Measurements on TaB (Bf) yield a unit cell of a = 3.28 Å, c = 3.16 Å.

Measurements on AgBiS2 (high-temperature phase) yield a unit cell of a = 5.648 Å.

By experiment, one obtains for LaTiO3 (orthorhombic, Pbnm, 298 K) a unit cell of a = 5.601 Å, b = 5.59 Å, c = 7.906 Å.

By experiment, one obtains for SnS2 (hexagonal) a unit cell of a = 3.646 Å, c = 5.88 Å.